CoSb3 (Im-3, skutterudite, 99% dense, 298 K) | experimental | Poisson's ratio 0.23
U (approximate, depends on manufacture, 473 K) | experimental | Poisson's ratio 0.21
Ni (polycrystal) | experimental | Poisson's ratio 0.309
Ta2O5 (film) | experimental | Poisson's ratio 0.29
Al2O3 (polycrystal, 298 K) | experimental | Poisson's ratio 0.2
YbP (Fm-3m, NaCl structure, derived from measured C11 and C12, along [001]) | experimental | Poisson's ratio 0.35
Ti (average engineering value) | experimental | Poisson's ratio 0.34
Al2O3 (ceramic, fully dense) | experimental | Poisson's ratio 0.23
Fe (approximate) | experimental | Poisson's ratio 0.27
Ba8Cu5Si18Ge23 (298 K) | experimental | Poisson's ratio 0.22
Nb (bcc, from measured elastic constants, loading along [001], along [001]) | experimental | Poisson's ratio 0.35
SiC (ceramic, sintered, density 3.1 g/cm3) | experimental | Poisson's ratio 0.16
Ag (300 K) | experimental | Poisson's ratio 0.366
Cs | experimental | Poisson's ratio 0.3
MgAl2O4 (Fd-3m, ceramic, spinel) | experimental | Poisson's ratio 0.28
Pr (298 K) | experimental | Poisson's ratio 0.3
Ir (cubic, 298 K) | experimental | Poisson's ratio 0.2495
Ti (298 K) | experimental | Poisson's ratio 0.35
BeO (P63mc, polycrystal, bromellite, 298 K) | experimental | Poisson's ratio 0.205
KBr (Fm-3m, rock salt, from stiffness constants, along [100]) | experimental | Poisson's ratio 0.14
K0.5Rb0.5Cl (Fm-3m, rock salt, Hill average from single-crystal constants, 300 K) | experimental | Poisson's ratio 0.288
Bi2O2Se | experimental | Poisson's ratio 0.36
In (polycrystal, 298 K) | experimental | Poisson's ratio 0.441
Al2TiO5 (ceramic, mean over range, likely microcracked ceramic, 300 to 1260 K) | experimental | Poisson's ratio 0.3